Reported measurements

[experimental] NaBr (Fm-3m, NaCl structure, adiabatic, 298 K): elastic constant C44 = 9.9 GPa
[experimental] ZnS (hexagonal, constant electric field, 298 K): elastic constant C44 = 28.9 GPa
[experimental] Ta (Im-3m, bcc, adiabatic, 300 K): elastic constant C44 = 82.5 GPa
[experimental] CuZn (bcc, ordered): elastic constant C44 = 82.4 GPa
[experimental] SiO2 (α quartz): elastic constant C44 = 58.2 GPa
[experimental] Ti0.772Nb0.208Sn0.020 (Im-3m, bcc (β), Ti-33Nb-4Sn in wt%): elastic constant C44 = 22.4 GPa
[experimental] V3Ge (Pm-3n, A15, 298 K): elastic constant C44 = 69.55 GPa
[experimental] Li (Im-3m, bcc, 78 K): elastic constant C44 = 10.8 GPa